formula	Debye temperature (measured) [K]
Cu (from heat capacity at T near the Debye temperature, calorimetric)	315
AgCl (fitted to room-temperature data, calorimetric, 298 K)	183
Si (chosen to fit specific heat at 100-300 K, calorimetric, 100 to 300 K)	625
AuIn2 (Fm-3m, CaF2 type, from 1.4-4.2 K heat capacity, calorimetric)	187
Sn (Fd-3m, grey, from data near half the Debye temperature, calorimetric)	260
Cu2S (α, orthorhombic)	300
TlCl (cubic)	126
Mg2SiO4 (olivine, Hill average of single-crystal constants, elastic, 298 K)	760.2
Ce (0 K)	146
Li (Im-3m, bcc)	316
NaCl (entropy Debye temperature, from standard entropy at 298.15 K, calorimetric, 298.15 K)	272
Ba (Debye fit near T/theta = 0.3, calorimetric)	110
H2 (P63/mmc, hcp, pure para-H2, near zero pressure, calorimetric, 4.2 K)	122
RbNiF3 (low temperature, lattice part after subtracting calculated spin-wave specific heat, calorimetric)	325
AlN (P63mc, wurtzite)	1150
K (at T about half the Debye temperature, calorimetric)	100
Mg (P63/mmc, hcp, calorimetric, 298 K)	330
KCl (from sound velocities, elastic)	240
AlN (300 K)	970
Al (from about half the Debye temperature up to it, calorimetric)	385
VO1.995 (from heat capacity at 50-100 K, calorimetric)	840
Xe (solid, Debye-Waller temperature, diffraction, 10 K)	56
KF (Fm-3m, NaCl structure, from room-temperature elastic constants, elastic, 298 K)	328
Pb (Fm-3m, fcc, approximate, calorimetric)	88
MgO (fit at T near theta/2, calorimetric)	800
Tl (calorimetric)	93
NiO (Fm-3m)	495
Li (from heat capacity near half the Debye temperature, calorimetric)	337
Tl (low-temperature limit, calorimetric)	78
Li (moderate-temperature value)	400
Sn (I41/amd, white)	189
Bi (from heat capacity near T = half theta, calorimetric)	120